Experimental results

Measurements on TlLuSe2 (R-3m, α-NaFeO2 type) yield a unit cell of a = 4.11 Å, c = 23.22 Å. By experiment, one obtains for LiFeP2O7 a unit cell of a = 4.823 Å, b = 8.081 Å, c = 6.942 Å.